[measured] AlPO4(H2O)2 (Pbca, at 589 nm, variscite, least principal value): refractive index = 1.563
[measured] Au (at 950 nm, 298 K): refractive index = 0.19
[measured] GaAs (at 600 nm, 300 K): refractive index = 3.94
[measured] LiAlSi2O6 (at 589 nm, spodumene (kunzite), mean of the principal indices): refractive index = 1.67
[measured] Ce2(SO4)3(H2O)4 (at 589 nm, monoclinic, least principal value): refractive index = 1.605
[measured] Ca(OCl)2 (at 589 nm, middle principal value): refractive index = 1.555
[measured] Ge (Fd-3m, diamond, 300 K): refractive index = 4
[measured] Tl0.97K0.03Al(SO4)2(H2O)12 (at 656 nm, alum, 283 to 296 K): refractive index = 1.4933